{"formula": "In2Se3", "source": "experimental", "electron mass [m_e]": 0.24}
{"formula": "HgTe (F-43m, zincblende)", "source": "experimental", "electron mass [m_e]": 0.026}
{"formula": "Si (density-of-states)", "source": "experimental", "electron mass [m_e]": 1.026}
{"formula": "Bi0.886Sb0.114 (n-type, maximum cyclotron mass for B in C2 plane)", "source": "experimental", "electron mass [m_e]": 0.034}
{"formula": "P (black phosphorus, cyclotron mass, field perpendicular to ab plane, 10.4 meV)", "source": "experimental", "electron mass [m_e]": 0.38}
{"formula": "GaSb (density-of-states, 298 K)", "source": "experimental", "electron mass [m_e]": 0.041}
{"formula": "Eu8Ga16Ge30 (Pm-3n, β, clathrate type I, n-type, deduced from transport, approximate)", "source": "experimental", "electron mass [m_e]": 3.2}
{"formula": "HgTe", "source": "experimental", "electron mass [m_e]": 0.029}
{"formula": "SnO2 (film, 1.8e+20 carriers per cm³, F-doped, 0.65% F:Sn, optical mass, 298 K)", "source": "experimental", "electron mass [m_e]": 0.28}
{"formula": "CdS (lightly doped, 300 K)", "source": "experimental", "electron mass [m_e]": 0.21}
{"formula": "Ti0.94Nb0.06O2 (I41/amd, anatase, along c)", "source": "experimental", "electron mass [m_e]": 3.7}
{"formula": "Si (Fd-3m, diamond, density-of-states, 300 K)", "source": "experimental", "electron mass [m_e]": 1.09}
{"formula": "PbSe (Fm-3m, rock-salt, longitudinal)", "source": "experimental", "electron mass [m_e]": 0.06}
{"formula": "ZnO (6 K)", "source": "experimental", "electron mass [m_e]": 0.275}
{"formula": "Ge (density-of-states)", "source": "experimental", "electron mass [m_e]": 0.55}
{"formula": "PbTe (3e+17 carriers per cm³, n-type, apparent Faraday mass assuming spherical energy surfaces, 300 K)", "source": "experimental", "electron mass [m_e]": 0.086}
{"formula": "GaP0.72As0.28 (2.5e+18 carriers per cm³, n-type, 300 K)", "source": "experimental", "electron mass [m_e]": 0.47}
{"formula": "Si (density-of-states, from measured longitudinal and transverse masses)", "source": "experimental", "electron mass [m_e]": 1.08}
{"formula": "HgTe0.2Se0.8 (F-43m, polycrystal, 2.4e+17 carriers per cm³, zincblende, 77 K)", "source": "experimental", "electron mass [m_e]": 0.038}
{"formula": "ZnO (P63mc, wurtzite, transverse)", "source": "experimental", "electron mass [m_e]": 0.24}
{"formula": "CdAs2 (tetragonal, longitudinal)", "source": "experimental", "electron mass [m_e]": 0.15}
{"formula": "ZnS (weighted average over directions)", "source": "experimental", "electron mass [m_e]": 0.3}
{"formula": "SnO2 (P42/mnm, 7e+15 carriers per cm³, rutile, along c)", "source": "experimental", "electron mass [m_e]": 0.234}
{"formula": "AlAs (F-43m, zincblende, average over anisotropic minimum, as from mobility)", "source": "experimental", "electron mass [m_e]": 0.26}